Experimental results

When HAl(UO2)4(PO4)4(H2O)40 (uranospathite, orthorhombic, calculated from X-ray cell) is measured, the density is 2.54 g/cm³.
When SiO2 (quartz, specific gravity of pigment) is measured, the density is 2.66 g/cm³.
When Al2SiO4F1.404(OH)0.596 (topaz) is measured, the density is 3.509 g/cm³.
When AlN (ceramic, hot pressed) is measured, the density is 3.25 g/cm³.
Researchers measured RbLuO2 and found that its density is 7.6 g/cm³.
When Ti2O3 (R-3c, corundum type, 298 K) is measured, the density is 4.59 g/cm³.
When Al(OH)3 (gibbsite) is measured, the density is 2.43 g/cm³.
When BN (hexagonal) is measured, the density is 2.2 g/cm³.
When Tl2LaBr5 (Ce-doped) is measured, the density is 5.98 g/cm³.
When CoO (Fm-3m, halite) is measured, the density is 6.45 g/cm³.
Researchers measured NiTaB2 and found that its density is 10.1 g/cm³.
Researchers measured P (P4 (white)) and found that its density is 1.8232 g/cm³.